Reported measurements

LiF (Fm-3m, NaCl type, 298 K) by measurement -> elastic constant C44 63.6 GPa